Measured properties

composition	heat of fusion (measured) [kJ/mol]
HgSe	28
PbO	25.94
MgF2 (tetragonal)	58.12
Re2O7	64.2
Tl	4.28
Ne (solid)	0.332
NaF	33.346
H2O (ice)	6.07